The bandgap is 0.64 eV for PtS and 1.2 eV for Tl2S.